Laboratory data

compound	Curie-Weiss temperature (experimental) [K]
MnIn0.4Cr1.6S4 (Fd-3m, spinel)	-9
Fe2(SO4)3 (monoclinic)	-82
Co0.01Cu0.99	-8.5
TbRh2Si2	-26
Pr0.5Y0.5Ni2 (Fd-3m, C15 (MgCu2 type))	-7
KMn0.465Ni0.535F3 (fitted above 450 K)	-274
KMn0.933Co0.067F3 (fitted over 300 to 600 K)	-164
FeF3 (amorphous, film, from high-temperature susceptibility)	-486
NaCeMnWO6 (P21)	-40
DyP	8
SmRh4B4 (Curie-Weiss fit plus Van Vleck term)	-1.93
GeNi2O4 (Fd-3m, spinel, approximate, Curie-Weiss fit above 900 K)	-200
UAl4 (Curie-Weiss fit above about 100 K)	-450
TmNi2B2C (in the basal plane, 200 to 300 K)	-36
DyCu6Al6 (I4/mmm, ThMn12 type)	-14
NiF2	-115
NiCl2 (hexagonal)	68
Ti0.99Mn0.01 (dilute alloy, Curie-Weiss fit with constant background susceptibility subtracted)	-2.2
Rh2MnTl (B2)	90
Tb (P63/mmc, hcp)	236
Yb0.83Fe4Sb12 (filled skutterudite)	26.5
CeC2	12
GdFeSi3	35
CoO (Curie-Weiss law poorly obeyed)	-300